As measured, C (Fd-3m, diamond, compensating acceptor, ND1 centre, approximate, for vacancy) is found to have a defect level below the conduction band of 2.6 eV.
As measured, Ge (donor or acceptor, type undetermined, for Pt) is found to have a defect level below the conduction band of 0.2 eV.
As measured, Si (acceptor, for Pd) is found to have a defect level below the conduction band of 0.22 eV.
CdTe (shallower electron trap, high-resistivity material, for Br) was studied experimentally, and its defect level below the conduction band equals 0.025 eV.
Si (donor, cluster of interstitial Mn, for Mn4 cluster) was studied experimentally, and its defect level below the conduction band equals 0.28 eV.
GaAs (associated with EL2, for As antisite) was studied experimentally, and its defect level below the conduction band equals 0.75 eV.
SiC (4H, acceptor, shallower of two Ti levels, for Ti) was studied experimentally, and its defect level below the conduction band equals 0.11 eV.
Si (acceptor, -/0 transition, interstitial oxygen-vacancy complex, for O-vacancy pair) was studied experimentally, and its defect level below the conduction band equals 0.17 eV.
As measured, Si (electron trap, thermal emission activation energy, electron-beam annealed, for phosphorus-vacancy complex) is found to have a defect level below the conduction band of 0.44 eV.
As measured, KBr (optical ionisation threshold, not thermal depth, for F' centre (two electrons at an anion vacancy)) is found to have a defect level below the conduction band of 0.9 eV.
As measured, Si (donor, for Mn-B pair) is found to have a defect level below the conduction band of 0.53 eV.
As measured, GaN (deep Si-associated trap, not the shallow donor, for Si) is found to have a defect level below the conduction band of 0.4 eV.